| Material | Band gap (eV) |
|---|---|
| La2NiGe3 | 0 |
| Cr2Ge2Te6 | 0.6 |